Experimental results

## Be(NO3)2(H2O)3
Experimental results
melting point: 60 °C

## Hg (solid, freezing point)
Experimental results
melting point: -38.862 °C

## ThSiO4 (melts with decomposition)
Experimental results
melting point: 1975 °C

## Bi2WO6
Experimental results
melting point: 1040 °C

## Bi (freezing point, IPTS-68 scale)
Experimental results
melting point: 271.44 °C

## Cs2CaBr4 (incongruent)
Experimental results
melting point: 597 °C

## Ge (cubic)
Experimental results
melting point: 941 °C

## AsF3
Experimental results
melting point: -5.9 °C

## UO2 (face-centered cubic)
Experimental results
melting point: 2800 °C

## ZrSi (orthorhombic)
Experimental results
melting point: 2150 °C

## Mn3O4 (hausmannite)
Experimental results
melting point: 1590 °C

## Pb (Fm-3m, fcc)
Experimental results
melting point: 327.5 °C

## V2O5
Experimental results
melting point: 680 °C

## Ni (Fm-3m, fcc)
Experimental results
melting point: 1454 °C

## NaNO3 (soda nitre)
Experimental results
melting point: 308 °C

## SnAl2Br8
Experimental results
melting point: 205 °C

## NbF5 (monoclinic)
Experimental results
melting point: 80 °C

## NaBr
Experimental results
melting point: 754 °C

## HfC (cubic (A1))
Experimental results
melting point: 3890 °C

## BaAl2Si2O8 (celsian)
Experimental results
melting point: 1760 °C

## Rh0.48W0.52
Experimental results
melting point: 2250 °C

## In2Sb4Te3 (incongruent)
Experimental results
melting point: 553 °C

## Co2Si (α, incongruent (peritectic))
Experimental results
melting point: 1320 °C

## H2Se2O7
Experimental results
melting point: 19 °C